composition & method & density [g/cm³] \\
\hline
BeS (298 K) & experiment & 2.4 \\
RaF2 (Fm-3m, CaF2 type) & experiment & 6.74 \\